The bandgap is 3.2 eV in Pb5Ge3O11, against 0.7 eV in GeTe.